| formula | pressure derivative of the bulk modulus, experimental |
|---|---|
| Mg2SiO4 (polycrystal, wadsleyite, adiabatic, hydrous with 0.73 wt% H2O, 300 K) | 4.84 |
| MgSiO3 (low-pressure clinoenstatite, 300 K) | 4.5 |